Reported measurements

formula, source, electron affinity [eV]
"ZnTe (cubic, 298 K)", measured, 3.53
Al2O3 (amorphous), measured, 3
Sn2S3 (300 K), measured, 3.56
"Na2KSb (p-type, with Cs (S20 multi-alkali photocathode))", measured, 0.55
"Mn2V2O7 (film, n-type, undoped)", measured, 3.9
"CuSbS2 (film, hydrazine solution-processed film)", measured, 3.85
ZnO (from conduction band minimum energy level), measured, 4.2
"Cs3Sb (film, p-type)", measured, 0.45
TiO2 (from conduction band minimum versus vacuum), measured, 4.1
"C (Fd-3m, (100) face, diamond)", measured, 0.8
AlAs (approximate value), measured, 3.5
"SiO2 (amorphous, film, at Si-SiO2 interface)", measured, 0.9
"In0.53Ga0.47As (F-43m, zincblende)", measured, 4.5
"Zn2Mo3O8 (film, polycrystalline film, from UPS valence band edge and optical gap)", measured, 4.4
"Ar (solid, solid, from conduction band minimum V0 relative to vacuum)", measured, -0.3
GaP, measured, 3.75
MgO, measured, 0.85
"In2O3 (Sn-doped, transparent conductor)", measured, 4.5
"Si (diamond, 298 K)", measured, 4.01
Si (diamond), measured, 4.04
"SiC (P63mc, 4H, approximate)", measured, 3.7
"Ga0.47In0.53As (F-43m, zincblende, 300 K)", measured, 4.63
BaO (approximate value), measured, 1
Ta2O5, measured, 3.2